Measured properties

## In2O3
Experimental results
work function: 5 eV

## ZnO ((10-10) face, polished and annealed)
Experimental results
work function: 4.4 eV

## Hg (solid, 83 to 234 K)
Experimental results
work function: 4.5 eV

## CuGaSe2 (film, p-type polycrystalline film, UHV-clean, in the dark, average over surface)
Experimental results
work function: 5.5 eV

## BaO
Experimental results
work function: 2 eV

## Bi (rhombohedral)
Experimental results
work function: 4.4 eV

## Fe (Fm-3m, fcc)
Experimental results
work function: 4.2 eV

## Pb (film, evaporated on cleaved Si in ultrahigh vacuum)
Experimental results
work function: 4.2 eV